When Dy2O3 (cubic, Mn2O3 type, for Dy-O) is measured, the bond length is 2.28 Å.

Researchers measured MgSO4 (Pnma, CuSO4 type, shortest metal-oxygen distance in octahedron, for Mg-O) and found that its bond length is 1.99 Å.

Researchers measured NaCoHP2O7 (shortest Na-O distance, for Na-O) and found that its bond length is 2.445 Å.

Researchers measured Pd (for Pd-Pd) and found that its bond length is 2.745 Å.